Experimental results

Mn0.4302Fe2.5698O4 (Fd-3m, spinel, quenched from 1400 C in 0.001 atm O2) | measured | unit cell a = 8.46 Å
K (Im-3m, bcc, 40 K) | measured | unit cell a = 5.25 Å
Nb0.65Ir0.35 (P42/mnm, σ-phase) | measured | unit cell a = 9.89 Å, c = 5.07 Å
Cd3N2 (cubic) | measured | unit cell a = 10.79 Å
SrN (rocksalt-based) | measured | unit cell a = 5.5 Å
BiTeBr (P-3m1, hexagonal layered, 298 K) | measured | unit cell a = 4.23 Å, c = 6.48 Å
Ta5Si3 (P63/mcm, D8_8) | measured | unit cell a = 7.47 Å, c = 5.23 Å
GdB5O9 (I41/acd, α, tetragonal) | measured | unit cell a = 8.24 Å, c = 33.64 Å
Th (bcc, high-temperature phase, 1400 °C to melting point) | measured | unit cell a = 4.11 Å
La (Fm-3m, fcc, phase stable above 310 C) | measured | unit cell a = 5.3 Å
PbO (P4/nmm, α-PbO litharge, tetragonal) | measured | unit cell a = 3.98 Å, c = 5.02 Å
BaTiO3 (Pm-3m, cubic perovskite, above 120 C) | measured | unit cell a = 4.02 Å